{"formula": "Ge (high purity, 293 K)", "source": "measured", "elastic constant C44 [GPa]": 67}
{"formula": "CdIn2S4 (300 K)", "source": "measured", "elastic constant C44 [GPa]": 26}